## Pb (monovacancy enthalpy, suggested value)
Measured results
vacancy formation energy: 0.5 eV

## Nb (bcc)
Measured results
vacancy formation energy: 2.75 eV

## Nb (bcc)
Measured results
vacancy formation energy: 2.6 eV

## Cu (fcc, for Cu)
Measured results
vacancy formation energy: 1.24 eV

## Ni (monovacancy formation enthalpy)
Measured results
vacancy formation energy: 1.8 eV

## Cu (monovacancy)
Measured results
vacancy formation energy: 1.29 eV

## Au
Measured results
vacancy formation energy: 0.93 eV

## Al (effective value from high-temperature linear fit, 750 to 925 K)
Measured results
vacancy formation energy: 0.76 eV

## Cu (for Cu)
Measured results
vacancy formation energy: 1.3 eV

## Cu (approximate value)
Measured results
vacancy formation energy: 1.2 eV

## Cu (average of experimental values)
Measured results
vacancy formation energy: 1.15 eV

## In (tetragonal)
Measured results
vacancy formation energy: 0.52 eV

## CoSi2 (uncertainty 0.7 eV; vacancy species not identified; assumes all thermal vacancies quenched in)
Measured results
vacancy formation energy: 1.1 eV

## Cu0.656Zn0.344 (α (fcc), effective formation enthalpy, 35 mass% Zn)
Measured results
vacancy formation energy: 0.89 eV

## Mo
Measured results
vacancy formation energy: 3.24 eV

## Cu (fcc, for Cu)
Measured results
vacancy formation energy: 1.27 eV

## Pt
Measured results
vacancy formation energy: 1.4 eV

## Sn (I41/amd, white tin (tetragonal))
Measured results
vacancy formation energy: 0.52 eV

## Ag (rounded to one significant figure, for Ag)
Measured results
vacancy formation energy: 1 eV

## NiAl (bulk vacancy)
Measured results
vacancy formation energy: 0.64 eV

## Ge (Fd-3m, diamond cubic, approximate, charged vacancies)
Measured results
vacancy formation energy: 2 eV

## Mg
Measured results
vacancy formation energy: 0.8 eV

## Xe (solid, for Xe)
Measured results
vacancy formation energy: 0.1 eV

## YBa2Cu3O7 (orthorhombic, oxygen-deficient, equilibrium in air, below about 600 C, for O)
Measured results
vacancy formation energy: 0.662 eV

## Ag
Measured results
vacancy formation energy: 1.16 eV

## Cu (Fm-3m, fcc)
Measured results
vacancy formation energy: 1.27 eV

## Al (fcc)
Measured results
vacancy formation energy: 0.65 eV

## Cu (trapping-rate activation enthalpy, no positron-state correction; disputed, for Cu)
Measured results
vacancy formation energy: 1.28 eV

## NiTi (austenite, vacancy type (Ni or Ti) not identified; near-equiatomic commercial sheet)
Measured results
vacancy formation energy: 0.77 eV

## Fe79Si21 (Fm-3m, DO3, approximate value, Fe sublattice, for Fe)
Measured results
vacancy formation energy: 1.1 eV

## Si (error 0.2 eV)
Measured results
vacancy formation energy: 3.6 eV

## Al (fcc)
Measured results
vacancy formation energy: 0.69 eV